W2C (P63/mmc, L'3 type, hexagonal, 50 g load) by measurement -> microindentation hardness 1990 kgf/mm²
WSi2 (C11b, 100 g load) by measurement -> microindentation hardness 1090 kgf/mm²
MoSi2 (annealed, load 50 g) by measurement -> microindentation hardness 735 kgf/mm²
MoSi2 (50 g load) by measurement -> microindentation hardness 1200 kgf/mm²
Sb2Te5Ge2 (298 K) by measurement -> microindentation hardness 65 kgf/mm²
TiAl3 by measurement -> microindentation hardness 680 kgf/mm²
CdSnAs2 by measurement -> microindentation hardness 395 kgf/mm²
Ge ((111) face, 298 K) by measurement -> microindentation hardness 770 kgf/mm²